{"formula": "NH4Cl (solid, 298 K)", "source": "measured", "heat capacity [J/(mol K)]": 86.65}
{"formula": "CaSO4(H2O)2 (gypsum, mean over 0 to 100 C, 273 to 373 K)", "source": "measured", "heat capacity [J/(mol K)]": 186}
{"formula": "CrF3 (298 K)", "source": "measured", "heat capacity [J/(mol K)]": 78.74}
{"formula": "P3N5 (298 K)", "source": "measured", "heat capacity [J/(mol K)]": 149}
{"formula": "MgO (298 K)", "source": "measured", "heat capacity [J/(mol K)]": 37.82}
{"formula": "Be", "source": "measured", "heat capacity [J/(mol K)]": 17.12}
{"formula": "I2 (300 K)", "source": "measured", "heat capacity [J/(mol K)]": 54.51}
{"formula": "Sn (mean specific heat)", "source": "measured", "heat capacity [J/(mol K)]": 26.8}
{"formula": "SrO (300 K)", "source": "measured", "heat capacity [J/(mol K)]": 45.8}
{"formula": "Mg (298 K)", "source": "measured", "heat capacity [J/(mol K)]": 24.1}
{"formula": "W (average value)", "source": "measured", "heat capacity [J/(mol K)]": 23.9}
{"formula": "HgSe (F-43m, tiemannite, 298 K)", "source": "measured", "heat capacity [J/(mol K)]": 53.6}
{"formula": "La2Al2O6 (298 K)", "source": "measured", "heat capacity [J/(mol K)]": 185.29}
{"formula": "S (monoclinic, 298 K)", "source": "measured", "heat capacity [J/(mol K)]": 23.23}
{"formula": "MnF2 (P42/mnm, rutile, 298 K)", "source": "measured", "heat capacity [J/(mol K)]": 67.8}
{"formula": "Se (α, 298 K)", "source": "measured", "heat capacity [J/(mol K)]": 25.04}
{"formula": "Al2O3 (ceramic, 99.98% alumina, specific gravity 3.95)", "source": "measured", "heat capacity [J/(mol K)]": 79.5}
{"formula": "CaSO4(H2O)2 (gypsum, mean over range, 289 to 319 K)", "source": "measured", "heat capacity [J/(mol K)]": 186}
{"formula": "Au (film, electroplated, cyanide bath)", "source": "measured", "heat capacity [J/(mol K)]": 25.4}
{"formula": "Nd (P63/mmc, dhcp, 298 K)", "source": "measured", "heat capacity [J/(mol K)]": 27.5}
{"formula": "NaI (291 K)", "source": "measured", "heat capacity [J/(mol K)]": 50}
{"formula": "NaCl (rock salt, mean over range, 286 to 318 K)", "source": "measured", "heat capacity [J/(mol K)]": 53.6}
{"formula": "TiB2 (298 K)", "source": "measured", "heat capacity [J/(mol K)]": 44.1}
{"formula": "Mg3N2 (298 K)", "source": "measured", "heat capacity [J/(mol K)]": 104.56}
{"formula": "CaF2 (fluorite, 273 K)", "source": "measured", "heat capacity [J/(mol K)]": 66.3}
{"formula": "FeCo2O4 (298 K)", "source": "measured", "heat capacity [J/(mol K)]": 150}
{"formula": "PbO (massicot, 298 K)", "source": "measured", "heat capacity [J/(mol K)]": 45.8}
{"formula": "Ta", "source": "measured", "heat capacity [J/(mol K)]": 26.1}
{"formula": "WC", "source": "measured", "heat capacity [J/(mol K)]": 37.2}
{"formula": "Na2SO4(H2O)10 (298 K)", "source": "measured", "heat capacity [J/(mol K)]": 585.76}
{"formula": "CsF (298 K)", "source": "measured", "heat capacity [J/(mol K)]": 51.97}
{"formula": "Au (commercial purity, 298 K)", "source": "measured", "heat capacity [J/(mol K)]": 25.2}